By experiment, one obtains for C (monolayer, graphene, monolayer graphene on SiC) a work function of 4.55 eV.
Measurements on TiB2 (298 K) yield a work function of 4.1 eV.